Experimental results

In the laboratory, Fe(BF4)2(H2O)6 (relative to iron metal, for Fe, 298 K) shows an isomer shift of 1.09 mm/s.
According to lab measurements, K2SnS3 (relative to BaSnO3 source at room temperature, for Sn, 77 K) has an isomer shift of 1.27 mm/s.
According to lab measurements, Sb2O5 (relative to 121Sb in SnO2, for Sb, 80 K) has an isomer shift of 1.06 mm/s.
In the laboratory, Li (dilute Au impurity in host (197Pt-doped), relative to Au metal, for Au, 4.2 K) shows an isomer shift of 7.4 mm/s.